{"formula": "SiC (F-43m, β, CVD material, approximate value)", "source": "measured", "density [g/cm³]": 3.2}
{"formula": "Al2O3 (corundum)", "source": "measured", "density [g/cm³]": 4}
{"formula": "FeSe2 (ferroselite, 298 K)", "source": "measured", "density [g/cm³]": 7.1}
{"formula": "Mg2SiO4 (1700 K)", "source": "measured", "density [g/cm³]": 3.1}
{"formula": "Cs3Gd2I9 (Ce-doped)", "source": "measured", "density [g/cm³]": 4.7}
{"formula": "Lu2O3 (cubic)", "source": "measured", "density [g/cm³]": 9.5}
{"formula": "SiO2 (β-quartz (low-temperature form), at the low-high quartz transition, 846 K)", "source": "measured", "density [g/cm³]": 2.6}
{"formula": "CeSi2 (I41/amd, tetragonal)", "source": "measured", "density [g/cm³]": 5.3}
{"formula": "VO(OH)2 (duttonite)", "source": "measured", "density [g/cm³]": 3.2}
{"formula": "NbC (theoretical density)", "source": "measured", "density [g/cm³]": 7.8}
{"formula": "AlN (P63mc, wurtzite)", "source": "measured", "density [g/cm³]": 3.3}
{"formula": "NH4V(SO4)2(H2O)12 (Pa-3)", "source": "measured", "density [g/cm³]": 1.7}
{"formula": "WC (hexagonal, theoretical density)", "source": "measured", "density [g/cm³]": 16}
{"formula": "Li2Mg2Ge2S6 (calculated from X-ray cell)", "source": "measured", "density [g/cm³]": 3}
{"formula": "Pb (annealed, 286 K)", "source": "measured", "density [g/cm³]": 11}
{"formula": "PbSeO3 (molybdomenite, synthetic, measured specific gravity)", "source": "measured", "density [g/cm³]": 7.1}
{"formula": "Cu4SnS6 (trigonal, calculated from X-ray cell)", "source": "measured", "density [g/cm³]": 4.7}
{"formula": "Rb2CrO4 (298 K)", "source": "measured", "density [g/cm³]": 3.5}
{"formula": "Ba2Co2Fe12O22 (Y-type hexaferrite)", "source": "measured", "density [g/cm³]": 5.4}
{"formula": "Hg3Se2ZrBr6 (calculated from lattice parameters)", "source": "measured", "density [g/cm³]": 6.2}
{"formula": "Ag2Se", "source": "measured", "density [g/cm³]": 8}
{"formula": "Mn(ReO4)2", "source": "measured", "density [g/cm³]": 5.1}
{"formula": "KH2PO4 (I-42d)", "source": "measured", "density [g/cm³]": 2.3}
{"formula": "Mg2(B6O7(OH)6)2(H2O)9 (mcallisterite, measured specific gravity)", "source": "measured", "density [g/cm³]": 1.9}
{"formula": "Al2O3 (R-3c, corundum, synthetic ruby)", "source": "measured", "density [g/cm³]": 4}
{"formula": "VO (Fm-3m, NaCl structure, about 15% Schottky vacancies)", "source": "measured", "density [g/cm³]": 5.6}
{"formula": "Mg3Si4O10(OH)2 (talc)", "source": "measured", "density [g/cm³]": 2.8}
{"formula": "WO3 (P-1, powder, triclinic, calculated from X-ray cell)", "source": "measured", "density [g/cm³]": 7.3}
{"formula": "Ce (Im-3m, δ (bcc), high-temperature phase, stable above 730 C)", "source": "measured", "density [g/cm³]": 6.7}
{"formula": "ZnAl2(PO4)2(OH)2(H2O)3 (kleemanite)", "source": "measured", "density [g/cm³]": 2.8}
{"formula": "Mn3Al2(SiO4)3 (spessartine garnet)", "source": "measured", "density [g/cm³]": 4.2}
{"formula": "FePO4 (P3121, α, average of five determinations, 298 K)", "source": "measured", "density [g/cm³]": 3}